Values from experiment

- Ni0.889Cr0.111 (90 Ni, 10 Cr, taken as weight percent, 373 K): thermal conductivity (measured) 19 W/(m K)
- ZnS (hexagonal, impurities below 5e17 cm-3, 300 K): thermal conductivity (measured) 27 W/(m K)
- Al2O3 (ceramic, 99% alumina, 3.85 g/cm3): thermal conductivity (measured) 29 W/(m K)
- Mg: thermal conductivity (measured) 145 W/(m K)
- GdCa4O(BO3)3 (along X (dielectric axis), 353 K): thermal conductivity (measured) 2 W/(m K)
- Sb2Te3 (lattice part, along a, 300 K): thermal conductivity (measured) 1 W/(m K)
- Ta (Im-3m, bcc, 293 K): thermal conductivity (measured) 54 W/(m K)
- AlAs (300 K): thermal conductivity (measured) 84 W/(m K)
- FeTiO3 (ilmenite, 293 K): thermal conductivity (measured) 2.4 W/(m K)
- Ag0.9963Au0.0037 (80 K): thermal conductivity (measured) 350 W/(m K)
- KCl (from smoothed fit to data, 298 K): thermal conductivity (measured) 6.2 W/(m K)
- Fe (173 K): thermal conductivity (measured) 86 W/(m K)
- Ba(Mg0.3333Ta0.6667)O3 (perovskite, 1373 K): thermal conductivity (measured) 2.5 W/(m K)
- Y3Al5O12 (garnet, doped with 5% Yb3+): thermal conductivity (measured) 5.7 W/(m K)
- SiC (ceramic, sintered, 1273 K): thermal conductivity (measured) 36 W/(m K)
- Sb (R-3m, A7): thermal conductivity (measured) 24 W/(m K)
- Si (amorphous, film, cross-plane, sputtered film, 298 K): thermal conductivity (measured) 1.4 W/(m K)
- PbSe (polycrystal, total, n-type, 1% Sb doped, 873 K): thermal conductivity (measured) 1.4 W/(m K)
- NaCl (77 K): thermal conductivity (measured) 29 W/(m K)
- Mg2Sn0.9Ge0.1 (polycrystal, lattice part, Sb-doped n-type, 298 K): thermal conductivity (measured) 3.1 W/(m K)
- Zn4Sb3 (β, p-type, approximate, 298 K): thermal conductivity (measured) 0.9 W/(m K)
- Cu (298 K): thermal conductivity (measured) 400 W/(m K)
- FeSi2 (polycrystal, 70 K): thermal conductivity (measured) 66 W/(m K)
- NaCl (rock salt, 298 K): thermal conductivity (measured) 7 W/(m K)